Measured properties

[measured] Mg1.84Fe0.16SiO4 (olivine, olivine, 92% forsterite, 298 K): elastic constant C22 = 197.6 GPa
[measured] Al2SiO5 (andalusite): elastic constant C22 = 289 GPa
[measured] NaMgF3 (orthorhombic perovskite, 298 K): elastic constant C22 = 147 GPa
[measured] MgSiO3 (enstatite, orthorhombic, adiabatic, 298 K): elastic constant C22 = 178 GPa